Values from experiment

compound & method & unit cell \\
\hline
Mg2NiH4 (cubic, antifluorite-type metal lattice, high-temperature phase, 220-240 C) & experiment & a = 6.49 Å \\